Measurements on YbB6 (Pm-3m, CaB6 type, between B6 octahedra, for B-B) yield a bond length of 1.7 Å.
By experiment, one obtains for Co (for Co-Co, 291 K) a bond length of 2.5 Å.
By experiment, one obtains for Mn2Si2O6 (P21/c, primitive clinopyroxene, mean of 4, SiA site, for Si-O) a bond length of 1.6 Å.
By experiment, one obtains for NaI (Fm-3m, rock-salt, for Na-I, 288 K) a bond length of 3.2 Å.
Measurements on MnCl2(H2O)4 (water H2O(3), second H, for O-H) yield a bond length of 0.92 Å.
Measurements on CeN (for Ce-N) yield a bond length of 2.5 Å.
By experiment, one obtains for CrCl2 (Pnnm, for Cr-Cl) a bond length of 2.4 Å.
Measurements on Mg2(PO4)F (mean over PO4 tetrahedra, for P-O) yield a bond length of 1.5 Å.
Measurements on NaF (NaCl type, for Na-F) yield a bond length of 2.3 Å.
By experiment, one obtains for HgS (β, for Hg-S) a bond length of 2.5 Å.
By experiment, one obtains for NbCl4 (C2/m, terminal Cl, for Nb-Cl) a bond length of 2.3 Å.
Measurements on GaPO4 (P3121, low-quartz, two shorter of four bonds, for P-O) yield a bond length of 1.5 Å.